## InAs (for Ge)
Measured results
activation energy of diffusion: 1.2 eV

## Fe (α, for C)
Measured results
activation energy of diffusion: 0.87162 eV

## Si (transient enhanced diffusion, trapped interstitial supersaturation, SPE-regrown supersaturated alloy; migration enthalpy, not equilibrium diffusion, for Sb)
Measured results
activation energy of diffusion: 1.8 eV

## ZnO (in O2, for Zn, 1273 to 1523 K)
Measured results
activation energy of diffusion: 1.9 eV

## Ge (for Co, 1023 to 1123 K)
Measured results
activation energy of diffusion: 1.12 eV

## Si (for B)
Measured results
activation energy of diffusion: 3.7 eV

## Ti (β, for H, 1173 to 1293 K)
Measured results
activation energy of diffusion: 0.2879 eV

## GaP (for Mn, 1223 to 1403 K)
Measured results
activation energy of diffusion: 0.9 eV